Values from experiment

[experimental] GaAs: zone-centre TO phonon = 33.29 meV
[experimental] Ga0.62Al0.38As (GaAs-like mode, 300 K): zone-centre TO phonon = 32.49 meV
[experimental] HgTe (zincblende, 4 K): zone-centre TO phonon = 14.6 meV
[experimental] CdSe (P63mc, wurtzite, E1, 300 K): zone-centre TO phonon = 21 meV
[experimental] AlN: zone-centre TO phonon = 82.9 meV
[experimental] Ga0.5In0.5As (film, InAs-like mode, 300 K): zone-centre TO phonon = 28.2 meV
[experimental] Ga0.38In0.62As (film, GaAs-like mode, 300 K): zone-centre TO phonon = 31 meV
[experimental] Ge (film, zone-centre optical phonon, film thicker than 40 A on GaAs (110)): zone-centre TO phonon = 37.4 meV
[experimental] GaSb (F-43m, zincblende): zone-centre TO phonon = 28.3 meV
[experimental] GaSb (F-43m, zincblende, 300 K): zone-centre TO phonon = 27.7 meV
[experimental] GaN (P63mc, wurtzite, E1 (TO perpendicular)): zone-centre TO phonon = 69.3 meV
[experimental] GaP (F-43m, zincblende, 298 K): zone-centre TO phonon = 45 meV
[experimental] AgBr (4.4 K): zone-centre TO phonon = 10.69 meV
[experimental] HgTe (F-43m, zincblende, 300 K): zone-centre TO phonon = 14 meV
[experimental] ZnSe (F-43m, zincblende, 300 K): zone-centre TO phonon = 26.4 meV
[experimental] AlAs: zone-centre TO phonon = 44.86 meV